{"formula": "Fe (purified)", "source": "lab-measured", "resistivity [μΩ cm]": 9.71}